Experimental results

| composition | diffusion coefficient [cm²/s], experimental |
|---|---|
| Cu0.9252Au0.0748 (intrinsic diffusivity in concentration gradient, for Cu, 1133 K) | 9e-10 |